Measured properties

formula & method & thermal conductivity [W/(cm K)] \\
\hline
SiC (F-43m, cubic (β), along parallel to (111), 2273 K) & experiment & 0.14 \\
Cr (purity at least 99.9%, 1200 K) & experiment & 0.62 \\
InAs0.9P0.1 (polycrystal, melt-grown, 500 K) & experiment & 0.083 \\
NaCl (annealed in chlorine, 83 K) & experiment & 0.23 \\
SrTiO3 (along [100], 80 K) & experiment & 0.18 \\
C (Fd-3m, diamond, type IIa, maximum, 80 to 100 K) & experiment & 125 \\
Gd3Sc2Ga3O12 (garnet, Nd,Cr co-doped laser crystal) & experiment & 0.06 \\
NbC0.855 (ceramic, pressed and sintered, 298.2 K) & experiment & 0.11 \\
Rh (293 K) & experiment & 1.5 \\
TaC (face-centred cubic) & experiment & 0.22 \\
Si (film, polycrystalline, p+ doped, resistivity 16.2 mohm cm, 300 K) & experiment & 0.2 \\
ZrN (300 K) & experiment & 0.17 \\
In0.5Ga0.5As (polycrystal, lattice part, minimum of the alloy series) & experiment & 0.05 \\
InSb (F-43m, 7e+13 carriers per cm³, zincblende, n-type, 100 K) & experiment & 0.6 \\
AlN (P63mc, ceramic, wurtzite, hot-pressed pure powder, 473 K) & experiment & 0.3 \\
PbSe0.5Te0.5 (lattice part) & experiment & 0.009 \\
Mn (81 K) & experiment & 0.05 \\
NH4H2PO4 (tetragonal, in the basal plane, 342.2 K) & experiment & 0.013 \\
Be3Al2Si6O18 (P6/mcc, beryl, golden beryl variety, in the basal plane, 378 K) & experiment & 0.035 \\
NaF (compressed 0.7%, dislocation density 8.3e6 cm-2, 78.9 K) & experiment & 1.4 \\
Pt (high-purity, 300 K) & experiment & 0.72 \\
Cu (half-hard temper) & experiment & 3.6 \\
Al2O3 (R-3c, sapphire, heat flow at 60 degrees to c axis, high-purity synthetic, 1000 K) & experiment & 0.1 \\
Ag (973 K) & experiment & 3.7 \\